## Sc0.9Y0.1Ni2B2C (I4/mmm, 298 K)
Measured results
unit cell: a = 3.46 Å, c = 10.68 Å

## Y6I10Ru
Measured results
unit cell: a = 9.46 Å, b = 9.64 Å, c = 7.63 Å

## CuInS2 (I-42d, chalcopyrite)
Measured results
unit cell: a = 5.51 Å

## Sm3.05S4 (I-43d, Th3P4 type)
Measured results
unit cell: a = 8.55 Å

## Nb2O5 (γ, monoclinic)
Measured results
unit cell: a = 7.32 Å, b = 15.73 Å

## Sc2FeRu1.2Ir3.8B2 (P4/mbm, 298 K)
Measured results
unit cell: a = 9.4 Å, c = 3 Å

## NaMnAs (P4/nmm, powder)
Measured results
unit cell: a = 4.21 Å, c = 7.08 Å

## Sm11(Co4B4)10 (P-421c, 298 K)
Measured results
unit cell: a = 7.05 Å, c = 38.71 Å

## Nd2SiO4Se (orthorhombic, 111 K)
Measured results
unit cell: a = 6.18 Å, b = 7.17 Å, c = 11.02 Å

## ZnLu2S4 (olivine type, along a)
Measured results
unit cell: a = 13.18 Å

## O2 (gamma, cubic, 50 K)
Measured results
unit cell: a = 6.83 Å

## Pr (Fm-3m, cubic close packed, admixed with hexagonal form, 298 K)
Measured results
unit cell: a = 5.16 Å